{"formula": "TiSi2 (at 6199 nm, C54, along b)", "source": "experimental", "refractive index": 0.984}
{"formula": "Na2Al2Si3O10(H2O)2 (at 671 nm, natrolite, middle principal value)", "source": "experimental", "refractive index": 1.4763}
{"formula": "NiSi (film, at 590.4 nm, polycrystalline film)", "source": "experimental", "refractive index": 2.431}
{"formula": "LiLa(MoO4)2 (I41/a, approximate, 2% Nd-doped laser crystal, listed for 1.06 um emission)", "source": "experimental", "refractive index": 2.05}
{"formula": "KH (at 589 nm, cubic)", "source": "experimental", "refractive index": 1.453}
{"formula": "Zn2MnSiO4(OH)2 (at 589 nm, hodgkinsonite)", "source": "experimental", "refractive index": 1.742}
{"formula": "CsI (at 589 nm, cubic, 298 K)", "source": "experimental", "refractive index": 1.7873}
{"formula": "Te (at 586 nm, along c)", "source": "experimental", "refractive index": 5.45}
{"formula": "SiO2 (film, at 620 nm, thermally grown at 900-1200 C)", "source": "experimental", "refractive index": 1.5}
{"formula": "Al2SiO5 (P-1, at 589 nm, kyanite, average of the mineral's range, middle principal value)", "source": "experimental", "refractive index": 1.721}
{"formula": "Ca2Mn2(OH)4B4O7(OH)2 (at 589 nm, roweite, greatest principal value)", "source": "experimental", "refractive index": 1.663}
{"formula": "ZnS (at 632 nm, cubic, 298 K)", "source": "experimental", "refractive index": 2.4}
{"formula": "MnAl(PO4)(OH)2(H2O) (at 589 nm, eosphorite, greatest principal value)", "source": "experimental", "refractive index": 1.657}
{"formula": "RbAlSiO4 (at 589 nm, least principal value)", "source": "experimental", "refractive index": 1.526}
{"formula": "Gd2(MoO4)3 (at 532.1 nm, orthorhombic, least principal value)", "source": "experimental", "refractive index": 1.8545}
{"formula": "BaTiO3 (at 532.1 nm, point group 4mm, along c)", "source": "experimental", "refractive index": 2.4128}
{"formula": "Pt (at 2000 nm)", "source": "experimental", "refractive index": 5.29}
{"formula": "ZrO2 (at 589 nm, baddeleyite, middle principal value)", "source": "experimental", "refractive index": 2.236}
{"formula": "Ba2GeO4 (at 589 nm, orthorhombic, least principal value)", "source": "experimental", "refractive index": 1.83}
{"formula": "ZnO (at 632.8 nm, along c)", "source": "experimental", "refractive index": 2.015}
{"formula": "BeAl2O4 (Pnma, at 589 nm, chrysoberyl, least principal value)", "source": "experimental", "refractive index": 1.746}
{"formula": "Ca3Al2O6(H2O)18 (at 589 nm, orthorhombic, least principal value)", "source": "experimental", "refractive index": 1.479}
{"formula": "BaTiO3 (tetragonal, along c, 298 K)", "source": "experimental", "refractive index": 2.35}
{"formula": "Ca2SiO4 (at 589 nm, α, in the basal plane)", "source": "experimental", "refractive index": 1.724}